Reported measurements

composition, source, diffusion coefficient [cm²/s]
"SiO2 (amorphous, film, thermally grown oxide, for B, 1173 K)", measured, 2.2e-19
"Ge (for P, 923 K)", measured, 6.5e-14
"Nb (for O, 2273 K)", measured, 5.7e-05
"Ni0.968Fe2.032O4 (spinel, self-diffusion, in air, for Ni, 1593 K)", measured, 5e-11